BaMg3SiN4 possesses a band gap of 4.0 eV. The accepted value for the band gap of ZnGeN2 is 3.3 eV.